Reported measurements

Q: What unit cell has been measured for Mo2GaC (P63/mmc, Cr2AlC type)?
A: c = 13.18 Å.

Task: give the experimental result for CoO (tetragonal, below 280 K).
Answer: unit cell a = 4.26 Å, c = 4.21 Å

Task: give the experimental result for Ho5Co6Sn18 (I41/acd, polycrystal, Tb5Rh6Sn18 type, 443 K).
Answer: unit cell a = 13.6 Å, c = 27.16 Å

Q: What unit cell has been measured for Br (orthorhombic)?
A: a = 6.72 Å.

Q: What unit cell has been measured for YbNi4Au (F-43m, MgSnCu4 type)?
A: a = 6.95 Å.

Task: give the experimental result for ZnO (P63mc, film, wurtzite, doped, 2% Ga/Zn in spray solution).
Answer: unit cell a = 3.25 Å, c = 5.21 Å

Task: give the experimental result for Nd3Co0.5SnS7 (hexagonal).
Answer: unit cell a = 9.95 Å, c = 6.1 Å

Q: What unit cell has been measured for K6C60 (bcc)?
A: a = 11.39 Å.

Task: give the experimental result for P (metallic phosphorus (orthorhombic)).
Answer: unit cell a = 3.32 Å, b = 4.39 Å, c = 10.52 Å

Task: give the experimental result for RbPbBi3Se6 (hexagonal, 298 K).
Answer: unit cell a = 4.18 Å

Q: What unit cell has been measured for Ga2Te3 (F-43m, sphalerite type)?
A: a = 5.89 Å.

Q: What unit cell has been measured for YBa2Cu3O7 (orthorhombic)?
A: a = 3.81 Å, b = 3.88 Å, c = 11.67 Å.

Task: give the experimental result for SiAs (GaTe type, monoclinic).
Answer: unit cell a = 15.98 Å

Q: What unit cell has been measured for Ba3Al2P4 (orthorhombic, 200 K)?
A: a = 7.25 Å, b = 11.54 Å, c = 11.58 Å.

Q: What unit cell has been measured for Cr (I-43m, α-Mn type, electrodeposited, 298 K)?
A: a = 8.73 Å.

Q: What unit cell has been measured for SmH3 (P63/mmc)?
A: a = 3.77 Å, c = 6.77 Å.